Measured properties

## Cu(UO2)2(PO4)2(H2O)8 (at 589 nm, metatorbernite, natural mineral, in the basal plane)
Measured results
refractive index: 1.623

## BeSeO4(H2O)4 (at 589 nm, middle principal value)
Measured results
refractive index: 1.5007

## C (diamond, visible light)
Measured results
refractive index: 2.41

## KH2PO4 (in the basal plane)
Measured results
refractive index: 1.496

## Fe2SiO4 (at 589 nm, fayalite, single value for anisotropic crystal)
Measured results
refractive index: 1.86

## KAl2Si3BO10(OH)2 (at 589 nm, boromuscovite, 2M1 and 1M polytype mixture, middle principal value)
Measured results
refractive index: 1.587

## CaB2Si2O8 (at 589 nm, danburite, mean over polarisations)
Measured results
refractive index: 1.63

## MnZn2SiO5(H2O) (at 589 nm, hodgkinsonite, greatest principal value)
Measured results
refractive index: 1.746

## NH4H2PO4 (at 200 nm, along c)
Measured results
refractive index: 1.587

## RbCl (Fm-3m, at 486 nm, rock-salt)
Measured results
refractive index: 1.5016

## CuSO4(H2O)5 (at 431 nm, greatest principal value)
Measured results
refractive index: 1.5598

## GeO2 (at 589 nm, cation coordination 4, mean if anisotropic)
Measured results
refractive index: 1.708

## NH4NO3 (at 589 nm, cubic, stable above 125 C, 403 K)
Measured results
refractive index: 1.53

## Hg2OCl2 (at 589 nm, greatest principal value)
Measured results
refractive index: 2.21

## Au (at 4000 nm)
Measured results
refractive index: 0.8

## (NH4)2Cr2O7 (at 589 nm, greatest principal value)
Measured results
refractive index: 1.905